## URu2Si2 (I4/mmm, ThCr2Si2 type, Curie-Weiss fit at high temperatures, field 2 T along c, along c)
Measured results
Curie-Weiss temperature: -65 K

## KMnF3
Measured results
Curie-Weiss temperature: -202 K

## Pb0.97Mn0.03Se (Curie-Weiss fit with diamagnetic host term)
Measured results
Curie-Weiss temperature: -3 K

## Au0.981Co0.019
Measured results
Curie-Weiss temperature: -162 K

## TmCoSn (Pnma, TiNiSi type)
Measured results
Curie-Weiss temperature: 5 K

## La0.79Ca0.21MnO3 (ceramic, Curie-Weiss fit 350-400 K)
Measured results
Curie-Weiss temperature: 238 K

## RbVF3 (Pm-3m, cubic perovskite)
Measured results
Curie-Weiss temperature: -190 K

## CuCrTiS4 (Fd-3m, spinel)
Measured results
Curie-Weiss temperature: 4 K